- La0.6Sm0.3Lu2.1Ga0.9Fe4.1O12 (Ia-3d, film, garnet): saturation magnetisation (measured) 0.051 T
- Fe4.2Co69Ta1.8B17Si8 (amorphous): saturation magnetisation (measured) 0.75 T
- Y3Ga0.8Fe4.2O12 (garnet, 293 K): saturation magnetisation (measured) 0.06 T
- YCo5 (298 K): saturation magnetisation (measured) 1.1 T
- Ni0.5Zn0.5Al0.8Fe1.2O4 (spinel): saturation magnetisation (measured) 0.14 T
- Li0.42Zn0.27Ti0.11Mn0.1Fe2.1O4 (ceramic, spinel, saturation induction Bs, sintered 880 C with 0.5 wt% Bi2O3 aid): saturation magnetisation (measured) 0.34 T
- Eu1.0Tm2.0Fe5O12 (Ia-3d, film, garnet, 4piMs of bubble material): saturation magnetisation (measured) 0.14 T
- Fe0.923Si0.077: saturation magnetisation (measured) 1.9 T
- EuFeO3 (orthoferrite, weak net moment): saturation magnetisation (measured) 0.0083 T
- MnBi (hexagonal): saturation magnetisation (measured) 0.72 T
- Bi0.2Ca2.8Fe3.5V1.4Sc0.1O12 (garnet, 293 K): saturation magnetisation (measured) 0.047 T
- Pt0.955Fe0.045 (extrapolated to 0 K): saturation magnetisation (measured) 0.18 T
- CrO2 (300 K): saturation magnetisation (measured) 0.65 T
- Ba2Zn2Fe12O22 (Y-type, 293 K): saturation magnetisation (measured) 0.28 T
- Fe (bcc): saturation magnetisation (measured) 2.2 T
- Ni0.36Zn0.64Fe2O4 (ceramic, saturation induction, soft ferrite): saturation magnetisation (measured) 0.29 T
- Y3Fe5O12 (garnet, 298 K): saturation magnetisation (measured) 0.18 T
- ZrZn2: saturation magnetisation (measured) 0.04 T
- Fe3O4 (magnetite, 298 K): saturation magnetisation (measured) 0.6 T
- Fe0.879Si0.121 (6.5 wt% Si alloy): saturation magnetisation (measured) 1.8 T
- FeOOH (α, goethite, approximate, weak ferromagnetism of antiferromagnet, 298 K): saturation magnetisation (measured) 0.0025 T
- Y2Fe17 (P63/mmc, Th2Ni17 type, spontaneous polarisation Js, 298 K): saturation magnetisation (measured) 0.6 T
- MnFe2O4 (spinel): saturation magnetisation (measured) 0.51 T
- SrFe12O19 (ceramic, M-type hexaferrite, approximate, crystallites aligned along c, along c): saturation magnetisation (measured) 0.45 T